Measured properties

- PbSc0.5W0.25Ti0.25O3 (Fm-3m, powder, perovskite, B-site ordered, doubled perovskite cell; temperature not stated (20 K or 290 K)): unit cell (lab-measured) a = 8.079 Å
- Cr2N (ε-Cr2N, hcp Cr with ordered N, N-rich phase boundary, superstructure cell): unit cell (lab-measured) a = 4.806 Å, c = 4.479 Å
- Ba2MgOsO6 (Fm-3m, double perovskite): unit cell (lab-measured) a = 8.076 Å
- BaFe12O19 (magnetoplumbite): unit cell (lab-measured) a = 5.87 Å, c = 23.02 Å
- KPbBi3Se6 (hexagonal): unit cell (lab-measured) a = 4.19 Å, c = 25.1 Å
- PbO (tetragonal (red, litharge)): unit cell (lab-measured) a = 3.972 Å
- As2NiO4 (tetragonal): unit cell (lab-measured) a = 8.237 Å, c = 5.631 Å
- Rb3MnF7 (P4/mbm, K3SiF7 type): unit cell (lab-measured) a = 8.05 Å, c = 5.89 Å
- TiC (fcc): unit cell (lab-measured) a = 4.311 Å
- FePt (P4/mmm, polycrystal, L1_0, phase in Fe65Pt15Zr3B17 ribbon annealed at 800 C): unit cell (lab-measured) a = 3.852 Å, c = 3.717 Å
- TiN (Fm-3m, NaCl type): unit cell (lab-measured) a = 4.22 Å
- Si3N4 (α, hexagonal): unit cell (lab-measured) a = 7.754 Å